Laboratory data

Experiment gives Ag a bulk modulus of 102 GPa.
Experiment gives Be (Reuss value from measured single-crystal elastic constants, 300 K) a bulk modulus of 114 GPa.
Experiments find that Ni2SiO4 (spinel, adiabatic, 298 K) has a bulk modulus of 226 GPa.
Experiments find that Au has a bulk modulus of 170 GPa.
Experiment gives FeS (FeS IV (HPP), high-pressure phase, EOS fit extrapolated to zero pressure, 800 K) a bulk modulus of 54 GPa.
Experiments find that Ge (Fd-3m, diamond, 293 K) has a bulk modulus of 77 GPa.
Experiment gives Si (isothermal, 298 K) a bulk modulus of 100 GPa.
Experiments find that In (298 K) has a bulk modulus of 41 GPa.